Experiment gives SrCoF4 (at 589 nm, middle principal value) a refractive index of 1.492.

Experiments find that CaBe2(PO4)2 (at 589 nm, hurlbutite, greatest principal value) has a refractive index of 1.604.

Experiments find that TiO2 (P42/mnm, at 589.3 nm, rutile, along c, 298 K) has a refractive index of 2.8933.

Experiments find that Al2Si2O5(OH)4 (at 589 nm, kaolinite, middle principal value) has a refractive index of 1.567.

Experiment gives LiTaO3 (in the basal plane) a refractive index of 2.18.

Experiments find that TlIO3 (at 1064 nm, in the basal plane, 298 K) has a refractive index of 1.96.

Experiment gives K2Al12O19 (at 589 nm, β-alumina, in the basal plane) a refractive index of 1.696.

Experiments find that K2CuCl4(H2O)2 (at 687 nm, in the basal plane) has a refractive index of 1.6311.